Table 4. Band gap of some solids
Material	Eg (eV)
IrV2	0
Ir2La	0